[experimental] Al2SiO4F2 (topaz, at 400 MHz, along c): static permittivity = 6.3
[experimental] PbSO4 (anglesite): static permittivity = 14.3
[experimental] Y3Ga5O12 (ceramic, microwave dielectric ceramic): static permittivity = 11.56
[experimental] Ba4.2Nd8.2BiTi18O54 (ceramic, at 3 GHz, randomly oriented grains): static permittivity = 94.3
[experimental] BaTiO3 (tetragonal, along c, 298 K): static permittivity = 110
[experimental] K0.8Na0.2NbO3 (orthorhombic, at 10 kHz, pseudocubic direction, along [001], 298 K): static permittivity = 104
[experimental] ZrO2: static permittivity = 24
[experimental] BaTiO3 (small AC field, approximate, along a, 298 K): static permittivity = 5000
[experimental] Nb3O7Cl (20 Hz to 100 MHz, along a): static permittivity = 25
[experimental] GaAs (cubic (-43m), constant stress): static permittivity = 12.5
[experimental] BaBi0.3Co1.2Ti1.2Fe9.3O19 (ceramic, M-type hexaferrite, real part at 10 MHz, sintered at 900 C): static permittivity = 16.66
[experimental] C (Fd-3m, diamond, hundreds of MHz to tens of GHz): static permittivity = 5.7